Measured properties

GaP (with Al) was studied experimentally, and its Schottky barrier for electrons equals 1 eV. As measured, ZnO ((000-1) face, low-defect crystal, remote oxygen plasma, air-exposed, ideality factor 1.36, with Ir) is found to have a Schottky barrier for electrons of 0.64 eV. SiC (P63mc, (0001) face, 6H, n-type, laterally homogeneous, image-force lowering not corrected, with Pd) was studied experimentally, and its Schottky barrier for electrons equals 1.3 eV. As measured, GaAs (n-type, with Au) is found to have a Schottky barrier for electrons of 0.92 eV. As measured, GaAs (n-type, apparent barrier, annealed at 150 C, inhomogeneous interface, with Al) is found to have a Schottky barrier for electrons of 0.87 eV. SiC (4H, deposited exfoliated graphene contact, n-type epilayer, average of local values, with C) was studied experimentally, and its Schottky barrier for electrons equals 0.85 eV. As measured, SiC (P63mc, 4H, n-type epilayer, approximate, with Ti) is found to have a Schottky barrier for electrons of 1.2 eV. As measured, InP (n-type, highest reported value, with Au, 300 K) is found to have a Schottky barrier for electrons of 0.52 eV. As measured, InP ((100) face, no special surface treatment before metal deposition, with Ag) is found to have a Schottky barrier for electrons of 0.4 eV. As measured, GaAs ((111) face, n-type, chemically etched surface, with Ni, 300 K) is found to have a Schottky barrier for electrons of 0.83 eV. GaAs (n-type, with Ni) was studied experimentally, and its Schottky barrier for electrons equals 0.9 eV. As measured, Si ((001) face, laterally homogeneous, image-force corrected, with Ir) is found to have a Schottky barrier for electrons of 0.92 eV. As measured, InP (vacuum-cleaved surface, with Au, 298 K) is found to have a Schottky barrier for electrons of 0.52 eV. ZnSe (n-type, with Au) was studied experimentally, and its Schottky barrier for electrons equals 1.34 eV. As measured, CdTe (vacuum cleaved, with Al, 300 K) is found to have a Schottky barrier for electrons of 0.76 eV. Si (no dopant segregation, with NiSi) was studied experimentally, and its Schottky barrier for electrons equals 0.64 eV. Si (n-type, (100) and (111) substrates, with CoSi2) was studied experimentally, and its Schottky barrier for electrons equals 0.64 eV. As measured, Si ((111) face, intimate contact on vacuum-cleaved surface, with Ag) is found to have a Schottky barrier for electrons of 0.79 eV. GaAs ((110) face, n-type, atomically clean surface, with W, 300 K) was studied experimentally, and its Schottky barrier for electrons equals 0.71 eV. As measured, Si (type-A epitaxial interface, with NiSi2) is found to have a Schottky barrier for electrons of 0.63 eV. GaP (n-type, with Au) was studied experimentally, and its Schottky barrier for electrons equals 1.28 eV. As measured, HfO2 (film, with Al) is found to have a Schottky barrier for electrons of 2.5 eV. Si (n-type Si, with Mo) was studied experimentally, and its Schottky barrier for electrons equals 0.6 eV. As measured, ZnS (n-type, with Mg, 300 K) is found to have a Schottky barrier for electrons of 0.82 eV. As measured, Ge (n-type, with Os, 300 K) is found to have a Schottky barrier for electrons of 0.4 eV. As measured, GaAs ((100) face, n-type, with Fe) is found to have a Schottky barrier for electrons of 0.72 eV. Al0.25Ga0.75As (film, thermionic emission analysis, epitaxial Al, Si-doped 2e17 cm-3, with Al, 298 K) was studied experimentally, and its Schottky barrier for electrons equals 0.92 eV. As measured, SiC (P63mc, 4H, interdigitated contact, ideality factor 1.04, with Ni2Si) is found to have a Schottky barrier for electrons of 1.66 eV. As measured, Si ((100) face, n-type Si, with PtSi, 298 K) is found to have a Schottky barrier for electrons of 0.86 eV. As measured, Si ((100) face, n-type Si, polycrystalline silicide, with WSi2) is found to have a Schottky barrier for electrons of 0.65 eV. GaN (with Cr) was studied experimentally, and its Schottky barrier for electrons equals 0.53 eV. As measured, GaAs ((110) face, n-type, metal deposited as atoms at 60 K, Fermi level below CBM, with Al, 60 K) is found to have a Schottky barrier for electrons of 0.7 eV.